formula, source, heat capacity [J/(mol K)]
"Pb (fcc, 298 K)", measured, 26.5
"Sr (Fm-3m, fcc)", measured, 25.1
"Li (mean over temperature range, 300 to 372 K)", measured, 27.32
K4Fe(CN)6(H2O)3 (298 K), measured, 482.42